formula & method & unit cell \\
\hline
TiO2 (I41/amd, anatase) & experiment & a = 3.79 Å, c = 9.51 Å \\
YAlO3 (GdFeO3 type, Pbnm setting) & experiment & a = 5.18 Å, b = 5.31 Å, c = 7.35 Å \\